Dy3Co11B4 (P6/mmm, for Co) by measurement -> effective paramagnetic moment 2.56 μB
Ge0.99Mn0.01Te (for Mn) by measurement -> effective paramagnetic moment 5.7 μB
UCu2Si2 (I4/mmm, ThCr2Si2 type, for U) by measurement -> effective paramagnetic moment 2.7 μB
VO2 (monoclinic, V(IV) spins paired in V-V dimers, for V) by measurement -> effective paramagnetic moment 0.4 μB